Reported measurements

| compound | cohesive energy [kJ/mol], measured |
|---|---|
| Be (enthalpy of atomization at 25 °C, 298 K) | 324 |
| Cr (heat of atomization at 25 C, 298 K) | 397 |
| Y (hcp, atomization enthalpy at 298.15 K, not 0 K, 298.15 K) | 424.7 |
| Pd (heat of atomization) | 378 |
| Co (298 K) | 424.7 |
| Sn (sublimation enthalpy) | 293 |
| S (enthalpy of S(s) to S(g) atoms) | 277 |
| Cd (atomisation enthalpy at 298 K, 298 K) | 111.8 |
| Na (0 K) | 107 |
| Mn (sublimation enthalpy to atoms at 298 K, 298 K) | 283.3 |
| K (enthalpy of atomisation) | 89.2 |
| Pt (enthalpy of atomization from standard state, 298 K) | 564 |
| Al (standard enthalpy of atomisation, 298 K) | 326.4 |
| Li (bcc, atomization enthalpy at 298 K, 298 K) | 160.8 |
| Ga (atomisation enthalpy at 298 K, from standard state, 298 K) | 273.6 |
| Dy (P63/mmc, hcp, sublimation enthalpy at 298 K, 298 K) | 290.4 |
| In (standard enthalpy of atomisation) | 244 |
| Mo (standard enthalpy of atomisation) | 658.1 |
| Nd (atomization enthalpy at 298 K, not 0 K, 298 K) | 326.9 |
| Pt (Fm-3m, fcc, standard enthalpy of atomization, 298 K) | 566 |
| Tc (enthalpy of atomization at 25 C, 298 K) | 650 |
| ZnO (enthalpy at 298 K, per formula unit, 298.15 K) | 728.18 |
| Ni (atomisation enthalpy at 298 K, 298 K) | 430 |
| La (standard atomization enthalpy) | 427 |
| Nd (hexagonal, heat of sublimation, 298 K) | 328.8 |
| Yb (enthalpy of atomisation) | 152.1 |
| Fe (enthalpy of atomization at 298.15 K, 298.15 K) | 416.3 |
| B (standard enthalpy of atomization) | 582 |
| Am (enthalpy of sublimation) | 285 |
| Pd (enthalpy of atomisation at 298 K, not 0 K, 298 K) | 376.6 |
| Al (standard enthalpy of atomization, not 0 K) | 326.4 |
| Zn (atomisation enthalpy at 298 K, 298 K) | 130.4 |